Reported measurements

Experiment gives HgTe (4-coordinate) a bulk modulus of 42.3 GPa.
Experiment gives Mg2SiO4 (Pnma, olivine, isothermal, Hill average of single-crystal constants, 298 K) a bulk modulus of 127.93 GPa.
Experiments find that La2CuO4 (from measured elastic stiffnesses, 297 K) has a bulk modulus of 113 GPa.
Experiments find that Ni has a bulk modulus of 200 GPa.
Experiments find that ZnFe2O4 (Fd-3m, powder, spinel, isothermal, 2nd-order Birch-Murnaghan fit, K'=4 fixed, 500 K) has a bulk modulus of 175 GPa.
Experiment gives Mg2Si2O6 (Pbca, orthoenstatite, fit to data above 4 GPa) a bulk modulus of 123 GPa.
Experiments find that Ti (hcp) has a bulk modulus of 110 GPa.
Experiment gives Al2O3 (ceramic, cutting tool ceramic) a bulk modulus of 243 GPa.
Experiment gives Mg2SiO4 (Fd-3m, ringwoodite, isothermal, converted from adiabatic) a bulk modulus of 184 GPa.
Experiments find that Ne (Fm-3m, fcc, adiabatic, 0 K) has a bulk modulus of 1.12 GPa.
Experiments find that Ru (hcp) has a bulk modulus of 286 GPa.
Experiment gives CaWO4 (tetragonal, adiabatic, Hill average of single-crystal elastic constants, 293 K) a bulk modulus of 80.54 GPa.